Values from experiment

formula	bond length (experimental) [Å]
In4Se3 (within In3 units, for In-In)	2.79
Mo (for Mo-Mo, 298 K)	2.725
Zr0.942Y0.058O1.971 (P42/nmc, tetragonal, 3 mol% Y2O3, for Zr-O)	2.08
Ba(N3)2 (second azide ion, other bond, for N-N)	1.178
SbPO4 (monoclinic, shortest Sb-O distance, for Sb-O)	1.98
Co (P63/mmc, hcp, average over the differing neighbour directions in hcp, for Co-Co, 293 K)	2.5
Pm (P63/mmc, α-La type, mean of in-plane and out-of-plane neighbour distances, for Pm-Pm)	3.62
BaMnF4 (Cmc21, shortest, for Ba-F)	2.589
MnS (F-43m, zincblende, for Mn-S)	2.43
SrCl2 (Fm-3m, fluorite, for Sr-Cl)	3.03
Cs0.9(UO2)OCl0.9 (3 Cl neighbours, for Cs-Cl)	3.5
CuCl (nantokite, for Cu-Cl)	2.34
Ti4O7 (average over Ti(3)O6 octahedron, for Ti-O, 120 K)	2.044
FeP2 (for Fe-P)	2.27
Cu(OH)Cl (α, monoclinic, shortest of several distances, for Cu-Cl)	2.3
Nd2CuO4 (in-plane Cu-O distance in CuO2 sheet, for Cu-O, in the basal plane)	1.973
Gd3Al5O12 (Ia-3d, garnet, shorter of the two dodecahedral-site bond lengths, for Gd-O)	2.353
K0.5Bi0.5TiO3 (ceramic, for Ti-O)	1.973
VO (Fm-3m, rocksalt, for V-O)	2.047
K1.75Pt(CN)4(H2O)1.5 (spacing along Pt chain, for Pt-Pt)	2.96
In2O3 (Ia-3, C-type rare-earth oxide (bixbyite), In site 2, longest of three distances, for In-O)	2.23
Co2SiO4 (Pnma, olivine, mean over both octahedral metal sites, for Co-O, 297 K)	2.13
MoCl3 (paired metal atoms in distorted layer structure, for Mo-Mo)	2.76
(UO)2ErS3 (I4/mmm, for Er-S)	2.6785
Er2RhSi3 (hP24-Er2RhSi3 type, intralayer, for Si-Si)	2.345
Mn3SnC (cubic, low temperature, shorter bonds, 0.33 of distribution, for Mn-Sn)	2.773
AgO (P21/c, monoclinic, square planar Ag(III)-O bonds, for Ag-O)	2.03
CaS (for Ca-S)	2.83
BaSbF5 (Pbcm, shortest of 10-coordinate Ba, for Ba-F)	2.649
Gd9.33(SiO4)6O2 (apatite, mean over ninefold-coordinated 4f Gd site, for Gd-O)	2.53
YB2C (tetragonal, for Y-C)	2.55
SbCl4N3 (average, dimer, for Sb-Cl)	2.317